composition	unit cell (lab-measured)
MgCl2 (R-3m, chloromagnesite)	a = 3.64 Å, c = 17.67 Å
Ca2B6O11(H2O)5 (colemanite)	a = 8.74 Å, b = 11.31 Å, c = 6.07 Å
SmIr4B4 (P42/n, NdCo4B4 type)	a = 7.59 Å, c = 3.98 Å
K1.284Na0.716Al4(Si3Al)2O20(OH)4 (muscovite 2M1)	a = 5.17 Å, b = 8.98 Å, c = 19.88 Å
Na2NbF5O2(H2O)2	a = 6.89 Å, b = 10.26 Å, c = 10.36 Å
YB6 (cubic, CsCl type)	a = 4.11 Å
Ni3P (Ni3P type)	a = 8.95 Å, c = 4.39 Å
Ti0.8O (I4/m, α-Ti1-xO (tetragonal), 298 K)	a = 6.59 Å
MoC0.0016 (Im-3m, bcc (A2))	a = 3.15 Å
TlNbWO6 (powder, pyrochlore-related, pseudocubic cell, not cubic at 25 C, 298 K)	a = 10.36 Å
HgGaInS4 (hexagonal)	a = 3.9 Å, c = 31.4 Å
GaRh (Pm-3m, CsCl type)	a = 3.01 Å